Experimental results

composition	refractive index (experimental)
(NH4)2B10O16(H2O)5 (at 589 nm, larderellite, greatest principal value)	1.6
Y2SiO5 (C2/c, approximate, Nd-doped laser crystal)	1.8
SiC (at 589 nm, hexagonal moissanite, in the basal plane)	2.6
Al2SiO4F2 (at 589 nm, topaz, middle principal value)	1.6
Ca5(PO4)3F (at 589 nm, fluorapatite, along c)	1.6
Y2O3 (at 1030 nm)	1.9
K2Mg(SO4)2(H2O)6 (at 589 nm, picromerite, single value)	1.5
Ge40S60 (amorphous, film, at 632.8 nm, before light exposure)	2.6
NaLi2PO4 (Pnma, at 589 nm, nalipoite, greatest principal value)	1.5
Al2O3 (film, at 550 nm, coating material, approximate wavelength (visible))	1.6
AgCl (at 1000 nm, cubic)	2
Fe2(SO4)3(H2O)9 (at 589 nm, coquimbite, in the basal plane)	1.6
Sb2O3 (Fd-3m, at 589 nm, senarmontite)	2.1
ZnS (at 193 nm, cubic, 298 K)	2.2
(NH4)0.895K0.105NaSO4(H2O)2 (at 589 nm, lecontite, natural mineral, NH4/K about 8.5, middle principal value)	1.5
Ge (at 580 nm, bulk sample)	5.5
Ba(UO2)2(PO4)2(H2O)6 (at 589 nm, along c)	1.6
TiO2 (film, at 589 nm, ion beam-sputtered film)	2.5
CuI (F-43m, at 589 nm, marshite, zincblende)	2.3
Ca2FeSi2O7 (at 589 nm, middle principal value)	1.7
TiO2 (P42/mnm, film, at 550 nm, rutile, nanocrystalline film, cathodic arc deposited, 298 K)	2.6
Gd4GeO8	2
CuGaSe2 (at 6000 nm, along c)	2.7
C (Fd-3m, diamond, compared with film at 600-700 nm)	2.4